Laboratory data

compound, source, superconducting temperature [K]
"Y0.70Th0.30C1.55 (I-43d, bcc Pu2C3 type, high-pressure high-temperature synthesis, measured at ambient pressure)", measured, 17